Measurements on Nb6Sn5 (oI44 (Sn5Ti6 type)) yield a superconducting temperature of 2.8 K.
By experiment, one obtains for RhSe1.75 a superconducting temperature of 6 K.
Measurements on YBa2Cu3O7 (approximate value) yield a superconducting temperature of 90 K.
Measurements on Mo4Ru2Te8 (R-3, hR15 (Mo6PbS8 type)) yield a superconducting temperature of 1.7 K.